Reported measurements

## Dy (0 K)
Lab-measured results
saturation magnetisation: 3.42 T

## Fe0.170Ni0.799Mo0.031 (saturation induction, 79% Ni 5% Mo taken as wt%)
Lab-measured results
saturation magnetisation: 0.79 T